Laboratory data

- InP (F-43m, zincblende, donor density about 1e17 cm-3, 300 K): electron mobility (measured) 3200 cm²/(V s)
- C24Cs (average carrier mobility, donor graphite intercalation compound, in the basal plane, 77 K): electron mobility (measured) 1300 cm²/(V s)